Values from experiment

Researchers measured Fe80B20 (amorphous) and found that its resistivity is 140 μΩ cm.

Researchers measured Na (ideal part, residual resistivity excluded, 273 K) and found that its resistivity is 4.27 μΩ cm.

Researchers measured Mo (residual resistivity subtracted, 100 K) and found that its resistivity is 1 μΩ cm.

When Ti (high purity, 293 K) is measured, the resistivity is 42 μΩ cm.

When NbCoSb (polycrystal, 6e+21 carriers per cm³, half-Heusler, hot pressed at 1000 C, 94% dense, 298 K) is measured, the resistivity is 285 μΩ cm.

Researchers measured Ag0.505Mg0.495 (β, 78 K) and found that its resistivity is 1.089 μΩ cm.

Researchers measured Cu (annealed (soft) conductor copper, 293 K) and found that its resistivity is 1.7241 μΩ cm.

Researchers measured Al84V16 (icosahedral, rapidly quenched, 298 K) and found that its resistivity is 77 μΩ cm.

Researchers measured Mo (293 K) and found that its resistivity is 5.59 μΩ cm.

Researchers measured TiB2 (P6/mmm, 298 K) and found that its resistivity is 5.7 μΩ cm.

Researchers measured Au0.982Pd0.018 (99 wt% Au, 350 K) and found that its resistivity is 3.32 μΩ cm.

Researchers measured Cu0.480Ni0.520 (alloy, composition converted from wt%, 400 K) and found that its resistivity is 49.5 μΩ cm.